Reported measurements

Measurements on SiO2 (amorphous, fused silica, at 100 MHz, 298 K) yield a static permittivity of 3.78. By experiment, one obtains for NH4H2PO4 (at 100 kHz to 36 GHz, along c, 294 K) a static permittivity of 14. Measurements on SmTaTi0.6Zr0.4O6 (ceramic, microwave frequency) yield a static permittivity of 28.9. By experiment, one obtains for CaMg(CO3)2 (dolomite, at MHz frequencies) a static permittivity of 7.46. By experiment, one obtains for Al2O3 (ceramic, 99.5% alumina, at 1 kHz) a static permittivity of 9.8. By experiment, one obtains for Pb(PO3)2 (amorphous, glass) a static permittivity of 15.6. By experiment, one obtains for Bi2Te3 (R-3m, along c) a static permittivity of 75. Measurements on (PbFe0.5Nb0.5O3)0.49(PbFe0.6667W0.3333O3)0.28(PbMg0.3333Nb0.6667O3)0.23 (ceramic, perovskite, 298 K) yield a static permittivity of 16020. Measurements on AlN (P63mc, wurtzite, unclamped, low frequency, in the basal plane) yield a static permittivity of 8.44. Measurements on RbCl yield a static permittivity of 4.9. Measurements on Be3Al2Si6O18 (beryl, along c) yield a static permittivity of 5.76. Measurements on Ba4.2Sm9.2Ti18O54 (ceramic, microwave frequency) yield a static permittivity of 80.3.